Experimental results

BaTiO3 (at 1058 nm, d15, 298 K) | experimental | second-harmonic coefficient 13.6 pm/V
Nd0.1Y0.9Al3(BO3)4 (at 1062 nm, d11, measured relative to d36 of KDP) | experimental | second-harmonic coefficient 1.52 pm/V
HgS (at 10600 nm, crystal class 32, d11) | experimental | second-harmonic coefficient 77 pm/V
YCa4O(BO3)3 (at 1064.2 nm, d12) | experimental | second-harmonic coefficient 0.24 pm/V